WO3 (monoclinic (low temperature), polymorph stable below 233 K) was studied experimentally, and its unit cell equals a = 5.27 Å, b = 5.16 Å, c = 7.67 Å. BaSi2O2N2 was studied experimentally, and its unit cell equals a = 14.39 Å, b = 5.343 Å, c = 4.833 Å. As measured, Sm2Fe17N3 (R-3m, rhombohedral, Th2Zn17 type) is found to have a unit cell of a = 8.73 Å, c = 12.64 Å. BaGe2 (I41/amd, alpha-ThSi2 type, high-pressure phase) was studied experimentally, and its unit cell equals a = 4.755 Å, c = 14.73 Å. As measured, Ce4Si3S12 (rhombohedral) is found to have a unit cell of a = 19.14 Å, c = 7.95 Å. CdSb (Be) was studied experimentally, and its unit cell equals a = 6.47 Å, b = 8.25 Å, c = 8.53 Å. As measured, Ca3Be2Si3O10(OH)2 (P42/n, aminoffite) is found to have a unit cell of a = 9.86 Å, c = 9.93 Å. As measured, Co2N (L'3, orthorhombically deformed) is found to have a unit cell of a = 2.84 Å, b = 4.63 Å, c = 4.33 Å. KCuO2 (orthorhombic) was studied experimentally, and its unit cell equals a = 4.37 Å, b = 11.75 Å, c = 5.42 Å. As measured, InPO4 (orthorhombic) is found to have a unit cell of a = 5.308 Å, b = 7.851 Å, c = 6.767 Å. ZrN (fcc metal lattice, 298 K) was studied experimentally, and its unit cell equals a = 4.585 Å. As measured, GaSb (300 K) is found to have a unit cell of a = 6.09 Å.